Laboratory data

Experiment gives Yb3Fe5O12 (298 K) a magnetic anisotropy constant of -0.0008 MJ/m³. Experiments find that CuFe2O4 (spinel, K1, 293 K) has a magnetic anisotropy constant of -0.006 MJ/m³. Experiments find that Ni0.774Cu0.226 (K1, 298 K) has a magnetic anisotropy constant of -0.0005 MJ/m³. Experiments find that Li0.115Fe2.902O4 (K1, 290 K) has a magnetic anisotropy constant of -0.0083 MJ/m³. Experiments find that Mn0.62Zn0.41Fe1.97O4 (spinel, K1, 298 K) has a magnetic anisotropy constant of 0.0002 MJ/m³. Experiment gives Fe2O3 (powder, γ, inverse spinel on a tetragonal superlattice) a magnetic anisotropy constant of -0.00464 MJ/m³. Experiment gives La0.7Sr0.3MnO3 (uniaxial K sin^2(theta), theta from [001]) a magnetic anisotropy constant of 0.0018 MJ/m³. Experiments find that Gd0.23Fe0.77 (amorphous, film, uniaxial Ku, in-plane anisotropy) has a magnetic anisotropy constant of -0.02 MJ/m³.